Reported measurements

[experimental] AlN (P63mc, wurtzite, A1, 300 K): zone-centre TO phonon = 610 cm⁻¹
[experimental] Si (first-order Raman mode, ambient pressure): zone-centre TO phonon = 521 cm⁻¹
[experimental] Ge (Fd-3m, diamond): zone-centre TO phonon = 301 cm⁻¹
[experimental] KBr (Fm-3m, NaCl structure): zone-centre TO phonon = 119 cm⁻¹
[experimental] KI (4.2 K): zone-centre TO phonon = 108 cm⁻¹
[experimental] GaSb: zone-centre TO phonon = 224 cm⁻¹
[experimental] LiH: zone-centre TO phonon = 590 cm⁻¹
[experimental] GaSb (zincblende): zone-centre TO phonon = 231 cm⁻¹
[experimental] GaN (P63mc, film, wurtzite, A1, film on sapphire): zone-centre TO phonon = 535 cm⁻¹
[experimental] LiF (main oscillator of two-oscillator fit, 85 K): zone-centre TO phonon = 315 cm⁻¹
[experimental] GaAs: zone-centre TO phonon = 266 cm⁻¹
[experimental] PbS (Fm-3m, NaCl structure): zone-centre TO phonon = 70 cm⁻¹
[experimental] Hg0.8Cd0.2Te (F-43m, zincblende, HgTe-like mode, p-type, 77 K): zone-centre TO phonon = 122 cm⁻¹
[experimental] CsI (table mostly at 300 K): zone-centre TO phonon = 64 cm⁻¹